Measured properties

Ni (cubic) | experimental | heat of fusion 17.47 kJ/mol
YbCl3 | experimental | heat of fusion 28.8 kJ/mol
MoO3 | experimental | heat of fusion 48.99 kJ/mol
Rn | experimental | heat of fusion 3.247 kJ/mol
Re | experimental | heat of fusion 38 kJ/mol
Li2CrO4 | experimental | heat of fusion 30.5 kJ/mol
Na2MoO4 | experimental | heat of fusion 24.4 kJ/mol
AlI3 | experimental | heat of fusion 16.74 kJ/mol
Bi | experimental | heat of fusion 10.6 kJ/mol
TiCl4 | experimental | heat of fusion 9.33 kJ/mol
SrCl2 (cubic) | experimental | heat of fusion 16.11 kJ/mol
PCl3 | experimental | heat of fusion 7.1 kJ/mol
NaCl | experimental | heat of fusion 27 kJ/mol
LiF | experimental | heat of fusion 27.09 kJ/mol
CsI | experimental | heat of fusion 25.7 kJ/mol
N2 (P63/mmc, β, hexagonal) | experimental | heat of fusion 0.721 kJ/mol